compound & method & activation energy of diffusion [kJ/mol] \\
\hline
Fe (α, for N) & experiment & 76 \\
Cu (chemical diffusion, 0.1 wt% Co, for Co, 800 to 1073 K) & experiment & 213.5 \\
Ti0.36Al0.54Nb0.1 (P4/mmm, γ, L1_0, for Ti) & experiment & 304 \\
SiC (F-43m, β, lattice diffusion, for C, 2133 to 2503 K) & experiment & 841 \\
Pb (Fm-3m, fcc, bulk self-diffusion, for Pb) & experiment & 109 \\
Cu0.67Be0.33 (β, intrinsic diffusion, about 33 at% Be, for Cu) & experiment & 104.8 \\
Pb (polycrystal, for Ag, 423 to 573 K) & experiment & 61 \\
Yb (polycrystal, α, for Yb, 823 to 983 K) & experiment & 146.79 \\
SiO2 (quartz, for Li, 573 to 773 K) & experiment & 85.7 \\
Ca2MgSi2O7 (åkermanite, in N2, for Co, along c, 1373 to 1573 K) & experiment & 230 \\
Mg (for In, in the basal plane, 747 to 906 K) & experiment & 142.4 \\
Cr0.236Ni0.764 (polycrystal, for Cr, 1223 to 1473 K) & experiment & 295.5 \\